Experimental results

In the laboratory, CaAl2Si2O8 (at 589 nm, high-temperature plagioclase, natural high-temperature form, greatest principal value) shows a refractive index of 1.6.
In the laboratory, ZnCe(NO3)6(H2O)8 (at 589 nm, least principal value) shows a refractive index of 1.6.
According to lab measurements, Nb0.5Ti0.5 (at 3000 nm, non-annealed) has a refractive index of 5.9.
In the laboratory, Mn9(OH)9(H2O)2(AsO3)(AsO4)2 (Pnma, at 589 nm, synadelphite, middle principal value) shows a refractive index of 1.8.
According to lab measurements, UO2Cl2(H2O) (at 589 nm, middle principal value) has a refractive index of 1.7.
In the laboratory, GaAs (F-43m, zincblende) shows a refractive index of 3.7.
In the laboratory, CaSO4 (Cmcm, at 686.7 nm, anhydrite, middle principal value) shows a refractive index of 1.6.
In the laboratory, Ca(NO3)2(H2O)4 (at 589 nm, monoclinic, least principal value, 298 K) shows a refractive index of 1.5.
According to lab measurements, Mg2Si5Al4O18 (Cccm, at 589 nm, cordierite, greatest principal value) has a refractive index of 1.6.
In the laboratory, CuSO4(H2O)5 (at 589 nm, chalcanthite, least principal value) shows a refractive index of 1.5.
According to lab measurements, BaF2 (at 4000 nm) has a refractive index of 1.5.
According to lab measurements, AlOHSO4(H2O)5 (at 589 nm, middle principal value) has a refractive index of 1.5.